Laboratory data

formula & method & saturation moment per atom [μB] \\
\hline
NdFe4B4 (magnetisation in 1.8 T, 4.2 K) & experiment & 0.189 \\
Cr0.25Ni0.45Fe2.3O4 (from saturation magnetisation at 10 K, 10 K) & experiment & 0.3854 \\